Measured properties

Task: give the experimental result for Mo2B5 (hexagonal).
Answer: unit cell a = 3.012 Å

Task: give the experimental result for Ca4Si2O7F2 (cuspidine).
Answer: unit cell a = 10.9 Å, b = 10.54 Å, c = 7.54 Å

Task: give the experimental result for YMnO3 (hexagonal, after strong-gravity treatment at 400 C, 298 K).
Answer: unit cell a = 6.142 Å, c = 11.416 Å

Q: What unit cell has been measured for YMnO3 (orthorhombic perovskite (high-pressure phase), quenched from high pressure)?
A: a = 5.26 Å.

Q: What unit cell has been measured for LaRu0.4Ni0.6O3 (powder, orthorhombic perovskite)?
A: a = 5.543 Å, b = 7.881 Å.

Task: give the experimental result for NaHg4 (hexagonal).
Answer: unit cell c = 9.7 Å

Q: What unit cell has been measured for Cr3C2 (orthorhombic)?
A: a = 2.85 Å, b = 9.25 Å, c = 6.96 Å.

Task: give the experimental result for CdSe (hexagonal).
Answer: unit cell a = 4.309 Å, c = 7.021 Å